Measured properties

As measured, AlAs (F-43m, sphalerite, mean, from lattice parameter data, 300 to 1100 K) is found to have a linear thermal expansion coefficient of 5.2 10⁻⁶/K.